Experimental results

Na2S2O7 by measurement -> melting point 402 °C
Cr7C3 by measurement -> melting point 1726 °C
Be3N2 (approximate, volatile below melting) by measurement -> melting point 2200 °C
Ag2WO4 by measurement -> melting point 600 °C
Mo3Al (incongruent, approximate) by measurement -> melting point 2150 °C
Li by measurement -> melting point 183 °C
TiN by measurement -> melting point 2930 °C
Mo (bcc) by measurement -> melting point 2625 °C
H2O (ice, at 1 atm, pure air-free water) by measurement -> melting point 0.0025 °C
Ce2Te3 (I-43d, Th3P4 type, incongruent) by measurement -> melting point 1560 °C
MoSi2 (ceramic) by measurement -> melting point 2030 °C
Os by measurement -> melting point 3056 °C